Experimental results

Researchers measured Fe2O3 (R-3c, α, hematite, corundum type, weak ferromagnetism of canted antiferromagnet) and found that its saturation magnetisation is 0.00302 T.
Researchers measured CoPt (L1_0, 298 K) and found that its saturation magnetisation is 1.01 T.
Researchers measured Mn3Ga (Fm-3m, film, cubic D0_3, on V-buffered MgO, possible atomic disorder, 300 K) and found that its saturation magnetisation is 0.113 T.
When Fe (α, 298 K) is measured, the saturation magnetisation is 2.15 T.
Researchers measured Dy (hexagonal, 0 K) and found that its saturation magnetisation is 3.84 T.
Researchers measured Y3Ga1.0Fe4.0O12 (Ia-3d, garnet, 293 K) and found that its saturation magnetisation is 0.03 T.
When Ni (0 K) is measured, the saturation magnetisation is 0.653 T.
When Fe2O3 (maghemite (γ), 297 K) is measured, the saturation magnetisation is 0.511 T.